- Np (373 K): resistivity (experimental) 119 μΩ cm
- ZrB2 (P6/mmm, C32, at liquid-air temperature): resistivity (experimental) 1.8 μΩ cm
- Pb (drawn, 113 K): resistivity (experimental) 7.43 μΩ cm
- Cd (300 K): resistivity (experimental) 6.85 μΩ cm
- Cu0.990Zn0.010 (99 wt% Cu, 100 K): resistivity (experimental) 0.671 μΩ cm
- Al (fcc, bulk): resistivity (experimental) 2.7 μΩ cm
- Fe0.753Co0.240Cr0.007 (polycrystal, textured sheet, nominal composition, percentages taken as weight): resistivity (experimental) 22.6 μΩ cm
- W2B (tetragonal): resistivity (experimental) 21 μΩ cm
- Ni0.624Fe0.176Rh0.2 (Fm-3m, polycrystal, fcc): resistivity (experimental) 120 μΩ cm
- Mo2C (orthorhombic): resistivity (experimental) 71 μΩ cm
- Zn (film, electrodeposited): resistivity (experimental) 6.6 μΩ cm
- Ca75Al25 (amorphous, metallic glass): resistivity (experimental) 261 μΩ cm
- Ni0.777Fe0.223 (78.5 wt% Ni Permalloy, slow cooled then air quenched): resistivity (experimental) 20 μΩ cm
- YZn (Pm-3m, β' (ordered beta-brass type), approximate value, 298 K): resistivity (experimental) 30 μΩ cm
- C (polycrystal, graphite, HOPG, annealed at 3800 C, along a): resistivity (experimental) 41 μΩ cm
- CoSi2 (film, co-sputtered film, 300 K): resistivity (experimental) 25 μΩ cm
- Ni (temperature-dependent part, residual resistivity subtracted, 20 K): resistivity (experimental) 0.009 μΩ cm
- CrO2 (P42/mnm, rutile, approximate, 298 K): resistivity (experimental) 300 μΩ cm
- PdSi (film, thin film formed by beam-annealing metal on silicon): resistivity (experimental) 20 μΩ cm
- Cd (along c, 273 K): resistivity (experimental) 7.73 μΩ cm
- La (hexagonal, 300 K): resistivity (experimental) 61.5 μΩ cm
- UN0.94C0.06 (298 K): resistivity (experimental) 154 μΩ cm
- Sb (α, 293 K): resistivity (experimental) 41.7 μΩ cm
- Yb (ideal, residual resistivity subtracted, 80 K): resistivity (experimental) 10.8 μΩ cm